compound & method & band gap [eV] \\
\hline
ZnSe (bulk (large) crystals) & experiment & 2.7 \\
CaO (Fm-3m, NaCl type) & experiment & 7.5 \\
AlN (film, ion-beam deposited at room temperature) & experiment & 6.3 \\
Si (linear extrapolation to 0 K, approximate, 0 K) & experiment & 1.12 \\
GaP (indirect, 0 K value, 0 K) & experiment & 2.34 \\
SnS (film, orthorhombic, indirect, polycrystalline, chemical bath deposited) & experiment & 1.3 \\
SiC (P63mc, 6H, 300 K) & experiment & 3.0 \\
TiO2 (approximate value) & experiment & 3.2 \\
PbSe (195 K) & experiment & 0.23 \\
CuGaSe2 (0 K) & experiment & 1.72 \\
ZnS (cubic, direct, fit extrapolated to 0 K, 0 K) & experiment & 3.84 \\
PbI2 & experiment & 2.3 \\
SiC (P63mc, 6H, 77 K) & experiment & 3.09 \\
Ce2S3 & experiment & 2.1 \\
AlAs (0 K) & experiment & 2.3 \\
LiInS2 (298 K) & experiment & 3.59 \\
Cu2ZnSiS4 (Pmn21, wurtz-stannite, indirect, E perpendicular to c, extrapolated to 0 K, 0 K) & experiment & 2.99 \\
AgInTe2 (I-42d, chalcopyrite) & experiment & 0.96 \\
Cu2FeSnS4 (film, wurtzite) & experiment & 1.34 \\
OHNH3PbI2Cl & experiment & 3.7 \\
TiO2 (P42/mnm, rutile, indirect, 300 K) & experiment & 3.05 \\
KBiFe2O5 (orthorhombic, brownmillerite family, direct) & experiment & 1.59 \\
Cu2ZnSnSe4 (electrolyte electroreflectance) & experiment & 1.05 \\
TiO2 (P42/mnm, rutile, direct, in the basal plane) & experiment & 3.04 \\